{"formula": "NbBr5", "source": "lab-measured", "formation enthalpy [kcal/mol]": -134.6}
{"formula": "Ca(NO3)2(H2O)2 (298 K)", "source": "lab-measured", "formation enthalpy [kcal/mol]": -367.95}
{"formula": "U3O7 (β, tetragonal, 298 K)", "source": "lab-measured", "formation enthalpy [kcal/mol]": -819.1}
{"formula": "PdO", "source": "lab-measured", "formation enthalpy [kcal/mol]": -27.37}
{"formula": "VCl3 (BiI3 type)", "source": "lab-measured", "formation enthalpy [kcal/mol]": -137}
{"formula": "NaCl (NaCl type, 298 K)", "source": "lab-measured", "formation enthalpy [kcal/mol]": -98.2}
{"formula": "NH4Cl (CsCl type, 298 K)", "source": "lab-measured", "formation enthalpy [kcal/mol]": -75.2}
{"formula": "CrF4 (298 K)", "source": "lab-measured", "formation enthalpy [kcal/mol]": -286.5}
{"formula": "LaBi (Fm-3m, NaCl type)", "source": "lab-measured", "formation enthalpy [kcal/mol]": -53}
{"formula": "KIO4 (298 K)", "source": "lab-measured", "formation enthalpy [kcal/mol]": -112.8}
{"formula": "LiOH", "source": "lab-measured", "formation enthalpy [kcal/mol]": -117.3}
{"formula": "ZrO(OH)2 (298 K)", "source": "lab-measured", "formation enthalpy [kcal/mol]": -337}
{"formula": "VBr2 (298 K)", "source": "lab-measured", "formation enthalpy [kcal/mol]": -87.3}
{"formula": "SiO2 (tridymite, 298 K)", "source": "lab-measured", "formation enthalpy [kcal/mol]": -209.4}
{"formula": "CoS (precipitated, 298 K)", "source": "lab-measured", "formation enthalpy [kcal/mol]": -21.4}
{"formula": "Cr(H2O)4(OH)3 (298 K)", "source": "lab-measured", "formation enthalpy [kcal/mol]": -514.4}